Laboratory data

[experimental] Mg2(UO2)(CO3)3(H2O)18 (bayleyite): monoclinic angle β = 92.9 °
[experimental] Ni3(AsO4)2 (xanthiosite): monoclinic angle β = 92.98 °
[experimental] Ca2(In0.5Fe0.5)(PO4)(HPO4)2(H2O): monoclinic angle β = 113.62 °
[experimental] Cs2AlP3O10 (monoclinic): monoclinic angle β = 94.88 °
[experimental] NdIr3B2 (ErIr3B2 type): monoclinic angle β = 90.8 °
[experimental] K2.15Pb1.70Sb8.15Se15 (monoclinic, 298 K): monoclinic angle β = 98.664 °
[experimental] AgSbS2 (miargyrite, 298 K): monoclinic angle β = 98.63 °
[experimental] K2In2Sb3 (monoclinic): monoclinic angle β = 90.5 °
[experimental] CuAgGeSe3 (powder, monoclinic, 298 K): monoclinic angle β = 108.2 °
[experimental] NaH2PO4: monoclinic angle β = 92.88 °
[experimental] GeS2 (GeS2(h), monoclinic): monoclinic angle β = 90.6 °
[experimental] Cs7Ni4F15: monoclinic angle β = 92.74 °
[experimental] CdBi4S7 (monoclinic): monoclinic angle β = 105.21 °
[experimental] V0.985Al0.015O2 (M2, 323 K): monoclinic angle β = 91.85 °
[experimental] AlH2P3O10 (form II, P21/n setting): monoclinic angle β = 101.95 °
[experimental] Ca5Ge2.23Si0.77O11: monoclinic angle β = 96.87 °